Values from experiment

Experiment gives Yb5Fe2B6 (vs alpha-Fe, Fe3 on R 6c site, for Fe, 80 K) an isomer shift of 0.62 mm/s. Experiment gives Fe2TiO5 (powder, monoclinic, against iron metal, prepared at 800 °C for 4 h in chlorine, possible Cl substitution, for Fe, 298 K) an isomer shift of 0.36 mm/s. Experiment gives AuSe (powder, α, against Pt metal source, Au(III) site, side-by-side doublet fit, for Au) an isomer shift of 2 mm/s. Experiment gives NiH0.7 (relative to nickel metal; dilute 57Co/57Fe impurity in the hydride, composition approximate, for Fe) an isomer shift of 0.44 mm/s. Experiment gives Li3.74Ti2.83Fe0.13O7 (Pnma, ramsdellite, vs alpha-Fe; octahedral Fe(II), 18% subspectrum; electrochemically lithiated, for Fe) an isomer shift of 0.97 mm/s. Experiment gives Fe0.918C0.082 (martensite, against alpha-Fe; Fe with first-neighbour C, virgin martensite, for Fe, 80 K) an isomer shift of -0.046 mm/s. Experiment gives Zn2SnO4 (inverse spinel, centre shift including second-order Doppler shift, relative to wurtzite ZnO, site 2 of 3, for Zn) an isomer shift of -0.021 mm/s. Experiments find that SnMo6S8 (relative to BaSnO3, for Sn, 80 K) has an isomer shift of 3.7 mm/s. Experiments find that SnTe (against ZnTe source, for Te, 77 K) has an isomer shift of 0.2 mm/s. Experiments find that Se (amorphous, dilute 129I probe from Te parent, relative to Na129I, for I) has an isomer shift of 1.3 mm/s. Experiment gives Fe0.803Mn0.197 (polycrystal, γ, relative to α-Fe at 298 K, for Fe, 298 K) an isomer shift of -0.09 mm/s. Experiments find that Ag4Fe(CN)6 (relative to metallic iron, for Fe, 298 K) has an isomer shift of -0.12 mm/s.